Measured properties

Zn0.99Fe0.01O (P63mc, powder, zincite, relative to alpha-Fe; as-milled, nominal composition, for Fe, 298 K) was studied experimentally, and its isomer shift equals 0.22 mm/s.